| composition | refractive index, lab-measured |
|---|---|
| KFeSi3O8 (at 589 nm, greatest principal value) | 1.609 |
| Co(NO3)2(H2O)6 (at 589 nm, monoclinic, single value listed) | 1.52 |
| MnMoO4 (mean index, strongly birefringent) | 2.11 |
| Ag (film, at 550 nm, indicative, varies with preparation) | 0.055 |
| ZrSiO4 (at 589 nm) | 1.97 |
| Si (Fd-3m, at 2500 nm, diamond) | 3.44 |
| KNd(SO4)2(H2O) (P21/c, at 591 nm, greatest principal value, 298 K) | 1.602 |
| Ag (film, at 1500 nm, evaporated) | 0.45 |
| Mg3SiO4F2 (at 589 nm, norbergite, greatest principal value) | 1.57 |
| NaH2AsO4(H2O)1 (at 671 nm, middle principal value) | 1.5494 |
| Pb0.5Sr0.5TiO3 (film, at 532 nm) | 2.27 |
| PbSO4PbO (monoclinic, least principal value) | 1.93 |